Measured properties

Q: What density has been measured for BeAl2O4 (chrysoberyl, alexandrite variety, mean of results)?
A: 3.644 g/cm³.

Task: give the experimental result for Fe (coarsely rounded value).
Answer: density 8 g/cm³